Measured properties

composition	unit cell (measured)
RuP2 (loellingite, 298 K)	c = 2.87 Å
Mo6Se8	a = 9.54 Å, c = 11.21 Å
SiO2 (fibrous silica (orthorhombic), 293 K)	a = 4.7 Å, b = 5.2 Å, c = 8.4 Å
(NH4)3Rh(NO2)6 (J2_1 or related)	a = 10.91 Å
Nd3B3N6 (trigonal)	a = 12.073 Å
YB2 (P6/mmm, C32)	c = 3.842 Å
TbB6 (cubic, CsCl type)	a = 4.102 Å
Fe72.5Ga27.5 (P63/mmc, DO19, minor A2 phase present)	a = 5.223 Å